Experimental results

La0.85Sr0.15MnO3 (powder, rhombohedral perovskite, 10 K) by measurement -> saturation moment per atom 0.838 μB
Y2.90Mn0.10Fe4.90Si0.10O12 (Ia-3d, garnet, extrapolated to infinite field and 0 K, 0 K) by measurement -> saturation moment per atom 0.219 μB